Values from experiment

formula, source, piezoelectric coefficient e31 [C/m²]
"ZnO (P63mc, wurtzite)", lab-measured, -0.57